Reported measurements

- Ru (at 590 nm, in the basal plane): refractive index (measured) 4.2
- KB5O8(H2O)4 (at 234.5 nm, along b, 298 K): refractive index (measured) 1.5